Researchers measured Ni (at 589 nm, electrolytic, derived from measured n and k) and found that its reflectance is 66 %.

When Fe (at 1000 nm) is measured, the reflectance is 65 %.

Researchers measured Rh (film, at 400 nm, freshly evaporated) and found that its reflectance is 77.4 %.

When TiVO3(OH) (P21/c, at 589 nm, tivanite) is measured, the reflectance is 17.7 %.

When ZnS (F-43m, at 546 nm, sphalerite) is measured, the reflectance is 16.7 %.

Researchers measured MnOOH (at 470 nm, manganite (γ), greatest principal value) and found that its reflectance is 21.9 %.

When CuBiS2 (Pnma, at 700 nm, emplectite, R1, lower polarised reflectance) is measured, the reflectance is 38 %.

Researchers measured Ag (at 248 nm) and found that its reflectance is 25.7 %.

Researchers measured Pb4FeSb6S14 (at 640 nm, jamesonite, along c) and found that its reflectance is 36.3 %.

Researchers measured NiSbS (ullmannite, white light (3050 K source), relative to pyrite 54.5%, 298 K) and found that its reflectance is 47.5 %.

When CaWO4 (I41/a, at 546 nm, scheelite, polished section) is measured, the reflectance is 11.6 %.

When CuSe (P63/mmc, at 640 nm, klockmannite, R1, lower of the anisotropic pair) is measured, the reflectance is 13.8 %.

Researchers measured Au (film, at 250 nm, evaporated film, 298 K) and found that its reflectance is 33 %.

When Ag2Te (at 460 nm, hessite, Rp, lower principal reflectance) is measured, the reflectance is 40.3 %.

When CuNiSbS3 (P212121, at 700 nm, lapieite, R1, polished section) is measured, the reflectance is 37.8 %.

When Ag (average over visible spectrum, normal incidence in air) is measured, the reflectance is 98.5 %.